Laboratory data

By experiment, one obtains for Cu2O (298.15 K) a formation enthalpy of -166.6 kJ/mol.
Measurements on LiCl (298 K) yield a formation enthalpy of -408 kJ/mol.
By experiment, one obtains for Co(OH)2 (pink precipitate, 298 K) a formation enthalpy of -539.7 kJ/mol.
Measurements on CuCl2 (crII, 298.15 K) yield a formation enthalpy of -218 kJ/mol.
By experiment, one obtains for BaSO4 (Pnma, barite, 298 K) a formation enthalpy of -1473 kJ/mol.
Measurements on Fe0.947O (298 K) yield a formation enthalpy of -265.44 kJ/mol.
Measurements on MoO2 (298 K) yield a formation enthalpy of -588.7 kJ/mol.
Measurements on Rb2S (298 K) yield a formation enthalpy of -361 kJ/mol.